Laboratory data

## Tb (moments parallel in basal plane, below Curie temperature)
Measured results
magnetic order: ferromagnetic

## Gd (at low temperature)
Measured results
magnetic order: ferromagnetic

## V3O5 (doped with 1 at.% 57Fe, 4.2 K)
Measured results
magnetic order: antiferromagnetic

## La0.7Sr0.25K0.05MnO3 (perovskite)
Measured results
magnetic order: ferromagnetic

## EuS (NaCl type)
Measured results
magnetic order: ferromagnetic

## Sr2NiReO6
Measured results
magnetic order: ferrimagnetic

## Pr4Pt9Al13 (polycrystal)
Measured results
magnetic order: antiferromagnetic

## NdRu4As12 (filled skutterudite)
Measured results
magnetic order: ferromagnetic